When GdBa2Cu3O7 (123, O7-delta) is measured, the unit cell is c = 11.699 Å.